Laboratory data

As measured, Lu6Co17.6In14 (Pm-3) is found to have a unit cell of a = 8.652 Å.
As measured, Os (hexagonal) is found to have a unit cell of a = 2.73 Å.
As measured, BiAl3(PO4)2(OH)6 (waylandite) is found to have a unit cell of a = 6.974 Å.
Li2FeSiO4 (orthorhombic Pmnb, Li2CdSiO4 type, prepared at 900 C) was studied experimentally, and its unit cell equals a = 6.285 Å, b = 10.659 Å, c = 5.037 Å.
CsInHP3O10 (monoclinic) was studied experimentally, and its unit cell equals a = 12.054 Å, b = 8.936 Å, c = 9.432 Å.
SiO2 (P3121, quartz) was studied experimentally, and its unit cell equals a = 4.921 Å, c = 5.416 Å.
SiO2 (coesite, B,Al-doped, about 73 ppmw B and 116 ppmw Al, 298 K) was studied experimentally, and its unit cell equals a = 7.136 Å, b = 12.368 Å, c = 7.176 Å.
As measured, FeO (Fm-3m, B1) is found to have a unit cell of a = 4.334 Å.
In2S3 (α, cubic, spinel-like Al2O3 type) was studied experimentally, and its unit cell equals a = 5.37 Å.
As measured, AlPO4(H2O)2 (variscite) is found to have a unit cell of a = 9.57 Å, b = 9.87 Å, c = 8.52 Å.
As measured, ZrCo2 (Fd-3m, MgCu2 type (C15)) is found to have a unit cell of a = 6.951 Å.
As measured, Te (P3121, α (γSe type), 298 K) is found to have a unit cell of a = 4.457 Å, c = 5.926 Å.
As measured, (NH4)2NaBi(NO2)6 is found to have a unit cell of a = 11.01 Å.
As measured, Sc4Ti3O12 (rhombohedrally distorted fluorite) is found to have a unit cell of a = 9.094 Å, c = 17.07 Å.
As measured, UNb3O10 is found to have a unit cell of a = 7.38 Å, b = 12.79 Å, c = 15.96 Å.
As measured, Pb2Sr2.24Nd0.76Cu3O8 is found to have a unit cell of a = 5.435 Å, b = 5.463 Å, c = 15.817 Å.
As measured, La2CuO4 (orthorhombic, oxygen-deficient, flux-grown, quenched from about 400 C) is found to have a unit cell of c = 13.13 Å.
La2Li0.5Ni0.5O4 (I4/mmm, K2NiF4 type) was studied experimentally, and its unit cell equals a = 3.756 Å, c = 12.87 Å.
Au3Cd (α1, face-centred tetragonal) was studied experimentally, and its unit cell equals a = 4.116 Å, c = 4.137 Å.
La0.35Pr0.35Ca0.3MnO3 (film, tetragonally distorted perovskite, perovskite subcell (c/2), strained 300 nm film on LaAlO3) was studied experimentally, and its unit cell equals c = 3.869 Å.
As measured, BaZr0.6Ce0.2Y0.2O3 (powder, cubic perovskite, oxygen-deficient (O3-delta), 298 K) is found to have a unit cell of a = 4.279 Å.
Au2Al (oP30, low-temperature modification) was studied experimentally, and its unit cell equals a = 8.801 Å, b = 16.772 Å, c = 3.219 Å.
CaSn (CrB type (Bf)) was studied experimentally, and its unit cell equals a = 4.821 Å, b = 11.52 Å, c = 4.349 Å.
RuSr2GdCu2O8 (P4/mmm, Ru1212, 298 K) was studied experimentally, and its unit cell equals a = 3.836 Å, c = 11.563 Å.
As measured, NaAlSi2O6(H2O) (I41/acd, analcime, tetragonal I41/acd, tetragonal variant with c > a) is found to have a unit cell of a = 13.72 Å, c = 13.73 Å.
As measured, MgLiBi (C1) is found to have a unit cell of a = 6.75 Å.
Mn3Rh (Pm-3m, γ', ordered Cu3Au type) was studied experimentally, and its unit cell equals a = 3.812 Å.
As measured, NaMgF3 (orthorhombic perovskite (neighborite)) is found to have a unit cell of a = 5.363 Å, b = 7.676 Å, c = 5.503 Å.
TaC0.74 (Fm-3m, cubic B1) was studied experimentally, and its unit cell equals a = 4.412 Å.
As measured, LuCoB4 (298 K) is found to have a unit cell of a = 5.827 Å, b = 11.28 Å, c = 3.327 Å.
Pr9.333(SiO4)6O2 (P63/m) was studied experimentally, and its unit cell equals a = 9.607 Å, c = 7.073 Å.
As measured, FeO(OH) (feroxyhyte (δ), hexagonal) is found to have a unit cell of a = 2.93 Å, c = 4.6 Å.